Nb (298 K) | measured | heat capacity 25 J/(mol K)
Al2O3 (corundum) | measured | heat capacity 79 J/(mol K)